Measurements on HoBa2Cu3O7 (orthorhombic 1-2-3) yield a Curie-Weiss temperature of -10.3 K.
By experiment, one obtains for Pb0.5Fe3(SO4)2(OH)6 (jarosite) a Curie-Weiss temperature of -832 K.
By experiment, one obtains for MnF2 (body-centred tetragonal cation lattice) a Curie-Weiss temperature of -82 K.
Measurements on GdAl1.55Ni0.45 yield a Curie-Weiss temperature of 58 K.
Measurements on Pb0.95Mn0.05Se (Curie-Weiss fit 300-650 K) yield a Curie-Weiss temperature of 0 K.
Measurements on Ti0.258Fe0.242Al0.500 yield a Curie-Weiss temperature of 4 K.
Measurements on CeOs4Sb12 (Im-3, filled skutterudite) yield a Curie-Weiss temperature of 6 K.
Measurements on Fe0.8375Co0.1625Cl2 (along c) yield a Curie-Weiss temperature of 19.75 K.